K6Sb12O18(SbS3)2 has a band gap of approximately 2.25 eV.

The band gap of Ag2CrO4 is about 1.8 eV.

Eu2CuO4 (E_g = 1.7 eV) is a semiconductor.

The accepted value for the band gap of Rh2O3 (I) is approximately 1.4 eV.